Measured properties

As measured, Tl4SiS4 (Tl4GeS4 type) is found to have a monoclinic angle β of 112.8 °.
As measured, ErRh3B2 (ErIr3B2 type) is found to have a monoclinic angle β of 90.9 °.
CaAl18(PO4)12(OH)20(H2O)28 (matulaite) was studied experimentally, and its monoclinic angle β equals 98.2 °.
As measured, Nd0.09Tm0.91NiO3 (powder, monoclinic perovskite, 295 K) is found to have a monoclinic angle β of 90.122 °.